Reported measurements

composition, source, isomer shift [mm/s]
"Fe2O3 (powder, ε, orthorhombic, against metallic iron; Fe3 site, for Fe, 298 K)", experimental, 0.36
"SbCl5 (relative to 121Sb in SnO2, for Sb, 77 K)", experimental, -3.12
"Sn0.33TaS2 (relative to BaSnO3, for Sn, 78 K)", experimental, 3.85
"K2Ru(CN)5(NO)(H2O)2 (relative to Ru metal at 4.2 K, for Ru, 4.2 K)", experimental, -0.06